Ni2MnIn (Fm-3m, L2_1) | measured | Curie temperature 314 K
Fe80B20 (amorphous) | measured | Curie temperature 665 K
Y3Fe4.67Al0.33O12 (Ia-3d, polycrystal, garnet) | measured | Curie temperature 500 K
GdCo2 (Fd-3m, MgCu2 type) | measured | Curie temperature 408 K
RhMn0.8Bi0.2 | measured | Curie temperature 185 K
La1.2Sr1.8Mn2O7 (I4/mmm, ceramic, Sr3Ti2O7 type, from magnetisation at 0.1 T) | measured | Curie temperature 135 K
CrO2 | measured | Curie temperature 395 K
Gd2(Fe0.99Mo0.01)17 (R-3m, polycrystal, rhombohedral Th2Zn17 type, nominal composition) | measured | Curie temperature 442 K
Pr0.8Na0.1K0.1MnO3 | measured | Curie temperature 175 K
La0.3Eu0.4Ba0.3MnO3 (polycrystal) | measured | Curie temperature 99 K
Dy (ferromagnetic to helical transition) | measured | Curie temperature 88 K
Fe4(Fe(CN)6)3(H2O)14.8 | measured | Curie temperature 5.6 K